- NdWO4OH: unit cell (experimental) a = 5.38 Å, b = 12.77 Å, c = 6.97 Å
- La2SnS5 (orthorhombic, La2SnS5 type): unit cell (experimental) a = 11.22 Å
- NaBr (cF8): unit cell (experimental) a = 5.97 Å
- KSnOPO4 (powder, solid-state reaction): unit cell (experimental) a = 13.13 Å, b = 10.71 Å, c = 6.52 Å